composition, source, density [g/cm³]
"NaCaB5O8(OH)2(H2O)3 (P21/c, tuzlaite, measured specific gravity)", lab-measured, 2.21
"BaLi2Si (Pmmn, experimental)", lab-measured, 2.95
"Fe3Al4(PO4)4(OH)6(H2O)2 (gormanite, measured specific gravity)", lab-measured, 3.13
"S (orthorhombic, listed as specific gravity)", lab-measured, 2.07
"CuSO4(H2O)5 (chalcanthite, specific gravity of mineral)", lab-measured, 2.28
"Ho (hexagonal close packed, 293 K)", lab-measured, 8.764
"SrFe0.5W0.5O3 (perovskite, from unit-cell volume)", lab-measured, 6.727
CaS (oldhamite), lab-measured, 2.59